Reported measurements

When Tm3Fe5O12 (Ia-3d, garnet, along [111], 298 K) is measured, the saturation magnetostriction is -5.2 10⁻⁶.